Ge (donor, for Li) | lab-measured | defect level below the conduction band 9.89 meV
SiC (6H, donor, cubic site, for N) | lab-measured | defect level below the conduction band 140 meV
Si (donor, neutral, ground state 1s(A1), for As, 10 K) | lab-measured | defect level below the conduction band 53.77 meV
CuInSe2 (chalcopyrite, donor, for Se vacancy) | lab-measured | defect level below the conduction band 80 meV